Values from experiment

By experiment, one obtains for Ba2NaNb5O15 (296 K) a piezoelectric coefficient d24 of 52 pC/N.
By experiment, one obtains for KNbO3 (orthorhombic) a piezoelectric coefficient d24 of 159 pC/N.
By experiment, one obtains for Bi2ZnB2O7 (orthorhombic, 298 K) a piezoelectric coefficient d24 of -5.5 pC/N.
Measurements on LiGaO2 (orthorhombic 2mm) yield a piezoelectric coefficient d24 of -4.7 pC/N.